formula, source, elastic constant C11 [GPa]
Fe, lab-measured, 240
"Pt (cubic, 298 K)", lab-measured, 347
KCl0.613Br0.387 (298 K), lab-measured, 37.62
Hg5Ga2Te8 (77 K), lab-measured, 49.7
"SiO2 (α-quartz, adiabatic, constant field, 298 K)", lab-measured, 86.8
"Sn (tetragonal, 298 K)", lab-measured, 73.2
Ge (293 K), lab-measured, 129.2
LiF, lab-measured, 118
Ag0.92In0.08, lab-measured, 116.6
"PbMoO4 (I41/a, 298 K)", lab-measured, 109
"TiN (film, cubic, epitaxial single-crystal film on MgO(001), 0.44 um thick)", lab-measured, 635
"Tb (P63/mmc, α, hcp, adiabatic, 300 K)", lab-measured, 67.88
"V (cubic, 300 K)", lab-measured, 228.7
"Y (hexagonal, 200 K)", lab-measured, 80.3
"Si (Fd-3m, diamond, high purity, 150 ohm cm, 77 K)", lab-measured, 167.7
"AlAs (F-43m, zincblende)", lab-measured, 119.9